Values from experiment

## TiO2 (P42/mnm, rutile, 300 K)
Experimental results
heat capacity: 55 J/(mol K)